Reported measurements

## Cs0.9Lu3F9.9 (P-6m2)
Measured results
unit cell: a = 7.943 Å, c = 4.227 Å